Values from experiment

In the laboratory, CaWO4 (298 K) shows a formation enthalpy of -387 kcal/mol.